Reported measurements

formula & method & bond length [Å] \\
\hline
(NH4)4Mo2(NCS)8(H2O)4 (for Mo-Mo) & experiment & 2.162 \\
FXeOSO2F (Pbca, uncorrected for thermal motion, for Xe-F) & experiment & 1.94 \\
Ca2Pb3(PO4)3F (P63/m, fluorphosphohedyphane, apatite structure, for Pb-F) & experiment & 2.867 \\
Na2NpO4 (Cmmm, α, shorter neptunyl bond (2x), for Np-O) & experiment & 1.89 \\
AgNpO2(SeO3) (β, Np(1) neptunyl bond, for Np-O) & experiment & 1.881 \\
CdCO3 (R-3c, calcite type, for Cd-O, 298 K) & experiment & 2.265 \\
FePO4 (Pnma, heterosite, average Fe-O bond length, for Fe-O) & experiment & 2.015 \\
FeCr2O4 (Fd-3m, spinel, tetrahedral A site, for Fe-O) & experiment & 2.006 \\
Bi(OH)SeO4(H2O) (mean over nearest 5 or 6 O, for Bi-O) & experiment & 2.4 \\
Na3As (P63/mmc, Na3As type, three equatorial neighbours of trigonal bipyramid, for Na-As) & experiment & 2.94 \\
KAl(MoO4)2 (P-3m1, for Al-O) & experiment & 1.85 \\
Bi4Ge3O12 (shorter of two Bi-O distances, for Bi-O) & experiment & 2.16 \\
Mo6Br12(H2O)2 (for Mo-Mo) & experiment & 2.64 \\
LaI3 (PuBr3 type, six shorter of eight bonds, for La-I) & experiment & 3.34 \\
Ne (solid, for Ne-Ne, 4 K) & experiment & 3.16 \\
Ba6Ti17O40 (C2/c, average around Ti(5) site, for Ti-O) & experiment & 1.974 \\